Laboratory data

compound	standard entropy (lab-measured) [J/(mol K)]
Na (cubic, 298 K)	51
NiSO4(H2O)7 (298 K)	379
MnBr2 (298 K)	138
In (face-centred tetragonal, 298 K)	58
(NH4)2HPO4 (298 K)	177
Sr (298.15 K)	56
NaAs (298.15 K)	63
SrBr2	143
NaSb (298 K)	100
K3Fe(CN)6 (orthorhombic)	420
CuCl2 (298 K)	108
TaCl4 (monoclinic, 298 K)	192
MnCl2 (298 K)	117
BaBr2(H2O)2 (monoclinic)	230
Cd(OH)2 (precipitated, 298.15 K)	96
NaH (298 K)	40